Laboratory data

[experimental] As2O3 (298 K): formation enthalpy = -157 kcal/mol
[experimental] ZnBr2 (298 K): formation enthalpy = -78.6 kcal/mol
[experimental] VBr3 (298 K): formation enthalpy = -107 kcal/mol
[experimental] NH4F (wurtzite type, 298 K): formation enthalpy = -110.9 kcal/mol
[experimental] Mg5Al2Si3O10(OH)8 (chlorite, 298 K): formation enthalpy = -2127.5 kcal/mol
[experimental] CaSiO3 (amorphous): formation enthalpy = -382.65 kcal/mol
[experimental] TaCl4 (298 K): formation enthalpy = -168 kcal/mol
[experimental] Na2Pb5 (298 K): formation enthalpy = -23 kcal/mol